Measured properties

Researchers measured MgO (Fm-3m, NaCl type) and found that its unit cell is a = 4.211 Å.
When Ba(Sc0.5Re0.5)O3 (perovskite, (NH4)3FeF6 structure) is measured, the unit cell is a = 8.163 Å.